## FeB2 (microhardness of phase grains in Fe-B alloy)
Measured results
Vickers hardness: 2750 kgf/mm²

## Li2Si2O5 (amorphous, glass, 300 g load)
Measured results
Vickers hardness: 535 kgf/mm²

## Fe3C (cementite)
Measured results
Vickers hardness: 750 kgf/mm²

## Ho
Measured results
Vickers hardness: 49 kgf/mm²

## Fe18.6Co18.6Ni18.6Cr18.6Mn18.6Al7 (fcc)
Measured results
Vickers hardness: 182 kgf/mm²

## As
Measured results
Vickers hardness: 63 kgf/mm²

## C (Fd-3m, diamond, natural diamond, approximate)
Measured results
Vickers hardness: 10000 kgf/mm²

## SiC (ceramic, HV1, pressureless sintered)
Measured results
Vickers hardness: 2600 kgf/mm²

## Mo0.185Ta0.815 (77 K)
Measured results
Vickers hardness: 436 kgf/mm²

## Ta (film, about 1 um sputtered coating on stainless steel)
Measured results
Vickers hardness: 681.2 kgf/mm²

## Co2Al5
Measured results
Vickers hardness: 820 kgf/mm²

## Al8FeMnSi2 (film, reaction-synthesised coating on Co-Cr-Mo alloy, formed at 873 K and 1.50 kg/mm2)
Measured results
Vickers hardness: 927 kgf/mm²

## YB6
Measured results
Vickers hardness: 1800 kgf/mm²

## Fe73.7Si16.6Al9.7 (Sendust, nominal composition from wt%)
Measured results
Vickers hardness: 530 kgf/mm²

## Ag3Pb6Sb11S24 (P21/c, ramdohrite, 20 g load)
Measured results
Vickers hardness: 206 kgf/mm²

## Ti (Ca-CaCl2 deoxidised, about 16 ppm O, 298 K)
Measured results
Vickers hardness: 85 kgf/mm²